GaP (cubic) was studied experimentally, and its electronic permittivity equals 9. Al2O3 (along c) was studied experimentally, and its electronic permittivity equals 3.1.